Values from experiment

By experiment, one obtains for LiLuGeO4 (Pnma, olivine type, average over GeO4 tetrahedron, for Ge-O) a bond length of 1.753 Å.
By experiment, one obtains for HfC (for Hf-C) a bond length of 2.32 Å.
By experiment, one obtains for K2MoOF5(H2O) (four F cis to oxo, for Mo-F) a bond length of 1.88 Å.
Measurements on La2NiO4 (apical oxygen, for La-O, along c) yield a bond length of 2.4 Å.
Measurements on TiCl4 (intramolecular bond in molecular crystal, for Ti-Cl) yield a bond length of 2.163 Å.
Measurements on SrPt(CN)4(H2O)5 (intrachain Pt-Pt spacing, for Pt-Pt) yield a bond length of 3.6 Å.
Measurements on Ba6Ti17O40 (C2/c, average around Ti(4) site, for Ti-O) yield a bond length of 1.977 Å.
By experiment, one obtains for Hg (solid, for Hg-Hg) a bond length of 3.02 Å.
Measurements on InOOH (Pmn21, for O-H) yield a bond length of 1.079 Å.
Measurements on CrI2 (distorted CdI2 type, four shorter bonds of 4+2 coordination, for Cr-I) yield a bond length of 2.74 Å.
Measurements on Pu0.967Ga0.033 (delta, fcc, 1 wt.% Ga, average first shell, highly disordered, for Pu-Pu, 80 K) yield a bond length of 3.29 Å.
Measurements on Ge (P43212, γ-Ge, tetragonal, metastable, decompressed from β-Ge, for Ge-Ge) yield a bond length of 2.49 Å.
Measurements on CaBiOF(CO3) (kettnerite, four equal Bi-O distances, for Bi-O) yield a bond length of 2.29 Å.
By experiment, one obtains for Na2CuP1.5As0.5O7 (C2/c, powder, shortest Na-O distance, for Na-O, 298 K) a bond length of 2.322 Å.
Measurements on La2O3 (P-3m1, A-type, for La-O) yield a bond length of 2.365 Å.
Measurements on VI2 (for V-I) yield a bond length of 2.87 Å.
By experiment, one obtains for Na2MnF5 (mean terminal Mn-F; bridging bonds longer, for Mn-F) a bond length of 1.849 Å.
Measurements on NiNb3S6 (P6322, ordered 2s-NbS2 type, Nb(2) site, shorter of two, for Nb-S) yield a bond length of 2.46 Å.
Measurements on H2SeO4 (mean, O is hydrogen-bond acceptor, for Se-O) yield a bond length of 1.599 Å.
Measurements on Na3AsS3 (P213, for As-S) yield a bond length of 2.25 Å.
By experiment, one obtains for FeSb2S4 (berthierite, shortest bond at fivefold Sb(I) site, for Sb-S) a bond length of 2.48 Å.
By experiment, one obtains for ZrSiO4 (I41/amd, zircon, shorter set of four Zr-O bonds in 8-fold coordination, for Zr-O) a bond length of 2.131 Å.
Measurements on Na3Mg2P5O16 (mean over all PO4 tetrahedra, for P-O) yield a bond length of 1.538 Å.
Measurements on Cu3Se2 (Cu3Se2 type, tP10, Cu(2) site, shorter of two distances, for Cu-Se) yield a bond length of 2.37 Å.
Measurements on PtSe2 (P-3m1, CdI2 type, for Pt-Se) yield a bond length of 2.5 Å.
Measurements on TiSi2 (between adjacent layers, for Ti-Ti) yield a bond length of 3.19 Å.
Measurements on Rb9O2 (equatorial atoms within Rb9O2 cluster, for Rb-Rb) yield a bond length of 3.54 Å.
By experiment, one obtains for YBa2Cu4O8 (Cmmm, Y-124, Cu1-O1 bond, for Cu-O) a bond length of 1.83 Å.
By experiment, one obtains for KNa3Al4Si4O16 (P63, nepheline, mean of 8 Na-O distances, for Na-O) a bond length of 2.62 Å.
By experiment, one obtains for NbS2Cl2 (mean S-S distance within S2 groups, for S-S) a bond length of 2.03 Å.
Measurements on La2O3 (Ia-3, Tl2O3 type, for La-O) yield a bond length of 2.42 Å.
By experiment, one obtains for TiO2 (P42/mnm, rutile, mean distance, for Ti-O) a bond length of 1.96 Å.